Values from experiment

[experimental] YBa2Cu3O7 (incongruent, peritectic decomposition, no Ag added): melting point = 1015 °C
[experimental] NbBr5: melting point = 267.5 °C
[experimental] NH4H2PO3: melting point = 123 °C
[experimental] ThCl4: melting point = 768 °C
[experimental] CaCl2(H2O)6: melting point = 29.2 °C
[experimental] ZnCl2(H2O)2.5 (congruent, hydrate): melting point = 12.5 °C
[experimental] TiAl (P4/mmm, CuAu type, incongruent, peritectic temperature): melting point = 1460 °C
[experimental] BaSiO3: melting point = 1605 °C